Values from experiment

[experimental] Na (hexagonal, to closest atom in basal plane, for Na-Na): bond length = 3.77 Å
[experimental] Rb2MnCl4 (I4/mmm, K2NiF4 type, longer of two Mn-Cl distances, for Mn-Cl): bond length = 2.53 Å
[experimental] Mo (for Mo-Mo): bond length = 2.723 Å
[experimental] NaMo4O6 (tetragonal, average of 13 intrachain bonds, for Mo-Mo): bond length = 2.796 Å
[experimental] BrF5 (Cmc21, apical F of square-pyramidal molecule, for Br-F): bond length = 1.68 Å
[experimental] Ni (amorphous, film, for Ni-Ni): bond length = 2.55 Å
[experimental] Kr (fcc, for Kr-Kr): bond length = 3.992 Å
[experimental] CaSi2 (normal-pressure form, for Si-Si): bond length = 2.45 Å
[experimental] Ba1.14Mo8O16 (Mo1-O2 capping, distorted cluster, for Mo-O): bond length = 2.046 Å
[experimental] Y (for Y-Y): bond length = 3.551 Å
[experimental] UB2 (P6/mmm, AlB2 type, within U sheets, for U-U): bond length = 3.14 Å
[experimental] Zn(N2H4)2Cl2 (C2/m, for Zn-N): bond length = 2.15 Å
[experimental] MgCaSiO4 (Pnma, olivine, mean over the M2 octahedron, for Ca-O): bond length = 2.364 Å
[experimental] Ca3TeO6 (P21/c, for Te-O): bond length = 1.92 Å
[experimental] TbMn6Sn6 (P6/mmm, HfFe6Ge6 type, for Mn-Sn): bond length = 2.745 Å
[experimental] YBa2Cu3O7 (Cu(2)-O(3), for Cu-O): bond length = 1.93 Å
[experimental] Y3Al5O12 (Ia-3d, garnet, shorter of the two dodecahedral-site bond lengths, for Y-O): bond length = 2.306 Å
[experimental] CePdSb (hexagonal, nearest Ce-Ce distance, for Ce-Ce, along c): bond length = 3.96 Å
[experimental] SiC (P63mc, 2H wurtzite, three basal bonds, corrected value, for Si-C): bond length = 1.885 Å
[experimental] KAuBr4(H2O)2 (P21/c, shortest of four K-O distances, for K-O): bond length = 2.72 Å
[experimental] N3P3Br6 (Pnma, N(2)-P(1), for N-P): bond length = 1.565 Å
[experimental] NiSO4 (Cmcm, orthorhombic, two shorter Ni-O(I) bonds of NiO6 octahedron, for Ni-O): bond length = 1.99 Å
[experimental] SiO2 (amorphous, vitreous silica, for Si-O): bond length = 1.62 Å
[experimental] Ba(AlO(OH)2)2 (Pbca, α, shortest of several Ba-O distances, for Ba-O): bond length = 2.78 Å